Laboratory data

[lab-measured] Ga2O: density = 4.77 g/cm³
[lab-measured] HfO2 (film, as-deposited ALD film at 200 C, 10.61 nm thick, on Si-H terminated Si): density = 8.09 g/cm³
[lab-measured] MoC (γ, hexagonal): density = 8.7 g/cm³
[lab-measured] Sn2P2Se6 (calculated from X-ray cell): density = 5.056 g/cm³